composition	density (experimental) [g/cm³]
WI2 (given as specific gravity)	6.8
SnO2 (cassiterite, synthetic)	7
Si (P63/mmc, Si-IV (delta), hexagonal diamond)	2.3
Pb (Fm-3m, fcc, X-ray density, 298 K)	11
CuBGeSe4 (tetragonal, calculated from lattice parameters)	4.5
Fe (Im-3m, δ, high-temperature phase)	7.3
CoAsS (cobaltite, 298 K)	6.3
Cu (used for low-temperature heat capacity)	9
Pu (P21/m, α monoclinic, 298 K)	20
CaNi0.5Re0.5O3 (perovskite, from unit-cell volume)	6
Na8Al6Si6O24Cl2 (sodalite, from specific gravity)	2.2
Zn(UO2)2(AsO4)2(H2O)10 (metalodevite)	4
LiMnVF6 (trigonal, LiMnGaF6 type)	3.7
UO2 (ceramic, porosity 0 to 5%)	11
Nd6NiGe2S14 (hexagonal, X-ray density)	5
VI3	5.2